Values from experiment

Sn (I41/amd, white tin, 298 K) | lab-measured | thermal conductivity 66.8 W/(m K)
TiB2 (ceramic, hot pressed, typical value) | lab-measured | thermal conductivity 75 W/(m K)
ZrSiO4 (ceramic, zircon, 773 K) | lab-measured | thermal conductivity 4.8 W/(m K)
Mg2SiO4 (Pnma, ceramic, forsterite, 373 K) | lab-measured | thermal conductivity 5.4 W/(m K)
CaCO3 (in the basal plane, 194 K) | lab-measured | thermal conductivity 6.5 W/(m K)
KAlSi3O8 (microcline, 298 K) | lab-measured | thermal conductivity 2.4 W/(m K)
Mn (81 K) | lab-measured | thermal conductivity 4.602 W/(m K)
Au0.504Ag0.496 (approximate value, 373 K) | lab-measured | thermal conductivity 89 W/(m K)
U (673 K) | lab-measured | thermal conductivity 31.2 W/(m K)
Ag (99.9% purity, 293 K) | lab-measured | thermal conductivity 407 W/(m K)
Al (commercial-purity Al 99.5%) | lab-measured | thermal conductivity 235 W/(m K)
CuInSe2 | lab-measured | thermal conductivity 2.9 W/(m K)
Al6Si2O13 (ceramic, mullite, sintered, 3-10% porosity, 1273 K) | lab-measured | thermal conductivity 3.3 W/(m K)
(Sm0.5La0.5)2(Zr0.8Ce0.2)2O7 (ceramic, pyrochlore, average over temperature) | lab-measured | thermal conductivity 0.82 W/(m K)
Cu0.71Zn0.29 (brass, composition converted from weight percent, 273.15 K) | lab-measured | thermal conductivity 105.83 W/(m K)
Cu (approximate) | lab-measured | thermal conductivity 393 W/(m K)